Reported measurements

According to lab measurements, CaF2 (adiabatic, from single-crystal elastic constants, 298 K) has a bulk modulus of 84.1 GPa.
According to lab measurements, Zn (hexagonal, Reuss value from single-crystal elastic constants, 400 K) has a bulk modulus of 59.8 GPa.
In the laboratory, GaN (Fm-3m, NaCl type, bulk material, high-pressure phase, zero-pressure value from compression data) shows a bulk modulus of 208 GPa.
According to lab measurements, MgAl2O4 (polycrystal, cubic, isotropic average from single-crystal data, 293 K) has a bulk modulus of 195 GPa.